When LiNbO3 (at 633 nm, r222 (r22), clamped, congruent, doped with 1.7 mol% In, 298 K) is measured, the Pockels coefficient is 4.4 pm/V. Researchers measured KNbO3 (orthorhombic perovskite, mm2, r33) and found that its Pockels coefficient is 64 pm/V. When K2Ni2(SO4)3 (langbeinite, r41, unclamped, 453 to 642 nm) is measured, the Pockels coefficient is 1 pm/V. Researchers measured KNbO3 (at 632.8 nm, r131, clamped) and found that its Pockels coefficient is 27.8 pm/V. When NH4H2AsO4 (largest reported component) is measured, the Pockels coefficient is 9.2 pm/V. Researchers measured LiNbO3 (at 633 nm, r22, high frequency (clamped)) and found that its Pockels coefficient is 3.4 pm/V. When KH2PO4 (at 633 nm, r63, clamped) is measured, the Pockels coefficient is 8.8 pm/V. When LiNbO3 (at 633 nm, r51, unclamped) is measured, the Pockels coefficient is 32.6 pm/V.